Si0.8Ge0.2 (polycrystal, p-type, nanostructured bulk, 12 nm grains, spark plasma sintered, total, 1173 K) was studied experimentally, and its thermal conductivity equals 2.04 W/(m K).
TlGdSe2 (lattice part) was studied experimentally, and its thermal conductivity equals 1.3 W/(m K).
HgCl2 (polycrystal, pressed at 8000 atm, 273 K) was studied experimentally, and its thermal conductivity equals 1.3 W/(m K).
Ru (along c, 100 K) was studied experimentally, and its thermal conductivity equals 180 W/(m K).
Si3N4 (ceramic, hot isostatically pressed, average of commercial grades) was studied experimentally, and its thermal conductivity equals 32 W/(m K).
As measured, ZrH1.66 (face-centred cubic, 286 K) is found to have a thermal conductivity of 16.7 W/(m K).
Os (residual resistivity 27.8 nohm cm, in the basal plane, 4 K) was studied experimentally, and its thermal conductivity equals 350 W/(m K).
MgAl2O4 (Fd-3m, spinel, 298 K) was studied experimentally, and its thermal conductivity equals 25 W/(m K).